Measured properties

Experiment gives Na2Fe(SO4)2(OH)(H2O) (at 589 nm, metasideronatrite, greatest principal value) a refractive index of 1.6. Experiment gives Na0.87Ca0.13Al1.13Si2.87O8 (at 589 nm, oligoclase, least principal value) a refractive index of 1.5. Experiments find that K2HgCl4(H2O) (at 589 nm, middle principal value) has a refractive index of 1.7. Experiment gives ZnS (film, evaporated film) a refractive index of 2.3.